- BeO: melting point (measured) 2820 K
- K2MgCl4: melting point (measured) 705 K
- Cs3Bi: melting point (measured) 908 K
- Fe2SiO4 (olivine): melting point (measured) 1479.5 K
- TiC (face-centered cubic, congruent, maximum, at about 44 at.% C): melting point (measured) 3340 K
- TiAl (tetragonal, melting or decomposition, not distinguished): melting point (measured) 1733 K
- Dy(NO3)3(H2O)4 (congruent): melting point (measured) 363 K
- W2C: melting point (measured) 3000 K